Values from experiment

As measured, Si (n-type, highest reported value, with TaSi2) is found to have a Schottky barrier for electrons of 0.59 eV.
CdS (chemically prepared surface, with Au, 298 K) was studied experimentally, and its Schottky barrier for electrons equals 0.66 eV.
Si ((111) face, n-type, with W) was studied experimentally, and its Schottky barrier for electrons equals 0.69 eV.
GaN (film, unintentionally doped n-type, HVPE, with Au) was studied experimentally, and its Schottky barrier for electrons equals 0.94 eV.
GaAs ((100) face, sputtered and/or annealed clean surface, with Ag) was studied experimentally, and its Schottky barrier for electrons equals 0.67 eV.
As measured, Si ((111) face, approximate; silicide formed by annealing V film at 500-550 C, with VSi2) is found to have a Schottky barrier for electrons of 0.64 eV.
Si (n-type, highest reported value, with Hf, 300 K) was studied experimentally, and its Schottky barrier for electrons equals 0.58 eV.
As measured, Si ((111) face, n-type, with Pd2Si) is found to have a Schottky barrier for electrons of 0.72 eV.